Sn (white, 77 K) by measurement -> elastic constant C13 36.42 GPa
TiO2 (P42/mnm, rutile, 298 K) by measurement -> elastic constant C13 146 GPa
MoSi2 (I4/mmm, C11b, 0 K values, 0 K) by measurement -> elastic constant C13 87.5 GPa
TiO2 (P42/mnm, rutile, 573 K) by measurement -> elastic constant C13 140.8 GPa
Cd (hexagonal, adiabatic, 298 K) by measurement -> elastic constant C13 41 GPa
Mg1.82Fe0.18SiO4 (olivine, 298 K) by measurement -> elastic constant C13 70.5 GPa
Mg1.86Fe0.14SiO4 (olivine, 298 K) by measurement -> elastic constant C13 71.6 GPa
LiNbO3 (constant field) by measurement -> elastic constant C13 75 GPa
CdS (P63mc, wurtzite) by measurement -> elastic constant C13 46.2 GPa
Mg1.8Fe0.2SiO4 (olivine, isothermal, 298 K) by measurement -> elastic constant C13 71.2 GPa
Hg (solid, 83 K) by measurement -> elastic constant C13 30.3 GPa
CdS (P63mc, greenockite, constant electric field, 298 K) by measurement -> elastic constant C13 46.2 GPa